Ti (measurement temperature between 1 and 300 K) by measurement -> bulk modulus 105.1 GPa
Pd (from cubic single-crystal elastic constants, 260 K) by measurement -> bulk modulus 191.7 GPa
SmS by measurement -> bulk modulus 50.33 GPa
Mo (300 K) by measurement -> bulk modulus 272.5 GPa
AlOOH by measurement -> bulk modulus 134 GPa
GaN (hexagonal, Voigt average of measured single-crystal stiffnesses) by measurement -> bulk modulus 210 GPa
MnO (manganosite, adiabatic, 298 K) by measurement -> bulk modulus 152.1 GPa
Fe (polycrystal, bcc) by measurement -> bulk modulus 166 GPa